Reported measurements

| formula | bond length [Å], experimental |
|---|---|
| KMnO4 (for Mn-O) | 1.6 |
| IrAs3 (Im-3, skutterudite, for Ir-As, 298 K) | 2.45 |